Measured properties

According to lab measurements, Mo (self-diffusion, for Mo) has a diffusion prefactor D0 of 0.1 cm²/s. In the laboratory, Mg (chemical diffusion, for He, 673 to 848 K) shows a diffusion prefactor D0 of 60 cm²/s. According to lab measurements, Mo (for O, 433 K) has a diffusion prefactor D0 of 0.03 cm²/s. In the laboratory, In (for Co, 383 to 423 K) shows a diffusion prefactor D0 of 1.2e-05 cm²/s. According to lab measurements, Ag (for Cu, 983 to 1223 K) has a diffusion prefactor D0 of 1.23 cm²/s. In the laboratory, Si (neutral-vacancy component only, for P) shows a diffusion prefactor D0 of 3.9 cm²/s. According to lab measurements, Fe (α, extrapolated to zero Zn, paramagnetic region, for Zn, 1072 to 1169 K) has a diffusion prefactor D0 of 60 cm²/s. In the laboratory, Zr (Im-3m, β (bcc), for O) shows a diffusion prefactor D0 of 0.045 cm²/s. According to lab measurements, Ni0.88Al0.12 (disordered Ni-rich solid solution, interdiffusion, Boltzmann-Matano, for Al) has a diffusion prefactor D0 of 0.0343 cm²/s. According to lab measurements, Mo0.2Ni0.8 (polycrystal, for Mo, 1223 to 1573 K) has a diffusion prefactor D0 of 0.25 cm²/s. According to lab measurements, Cu2O (vacancy diffusion, stated for up to 200 °C, for O) has a diffusion prefactor D0 of 0.0065 cm²/s. According to lab measurements, U (Im-3m, γ, for Nb) has a diffusion prefactor D0 of 0.049 cm²/s. In the laboratory, Al (interdiffusion, 0 to 0.2 at% Cu, for Cu, 778 to 908 K) shows a diffusion prefactor D0 of 0.29 cm²/s. In the laboratory, Cr0.69Fe0.31 (for Cr, 1273 to 1548 K) shows a diffusion prefactor D0 of 24.6 cm²/s. According to lab measurements, SiO2 (amorphous, film, borosilicate source, for B) has a diffusion prefactor D0 of 0.0003 cm²/s. In the laboratory, Fe0.851Ni0.149 (polycrystal, for Ni, 1258 to 1578 K) shows a diffusion prefactor D0 of 1.88 cm²/s.